- YFe0.6Mn0.4O3 (approximate): ferroelectric Curie temperature (experimental) 115 K
- (NH4)2SO4 (extrapolated onset): ferroelectric Curie temperature (experimental) 226 K
- LiNbO3: ferroelectric Curie temperature (experimental) 1420 K
- LiTaO3 (congruent composition, Li/Ta = 0.942): ferroelectric Curie temperature (experimental) 877 K
- BaTiO3 (approximate): ferroelectric Curie temperature (experimental) 400 K
- Ba0.5Sr0.5Nb2O6 (tetragonal tungsten bronze): ferroelectric Curie temperature (experimental) 408 K
- Sr0.2Ba0.8TiO3 (bulk, upper transition): ferroelectric Curie temperature (experimental) 342 K
- Pb0.6Bi0.4Ti0.75Zn0.15Fe0.1O3 (perovskite): ferroelectric Curie temperature (experimental) 978 K
- Ca3CoMnO6: ferroelectric Curie temperature (experimental) 16 K
- Sb5O7I: ferroelectric Curie temperature (experimental) 438 K
- Ba0.6Sr0.4TiO3 (film, 0.5 um film on LaAlO3): ferroelectric Curie temperature (experimental) 275 K
- PbFe0.5Nb0.5O3 (ceramic, perovskite, modified with 1 wt% Li2CO3, on cooling): ferroelectric Curie temperature (experimental) 369 K
- KH2AsO4: ferroelectric Curie temperature (experimental) 96 K
- SrBi2Nb2O9 (ceramic, orthorhombic): ferroelectric Curie temperature (experimental) 713 K
- BiSI (first-order transition): ferroelectric Curie temperature (experimental) 115 K
- Gd2(MoO4)3 (extrapolated onset): ferroelectric Curie temperature (experimental) 430 K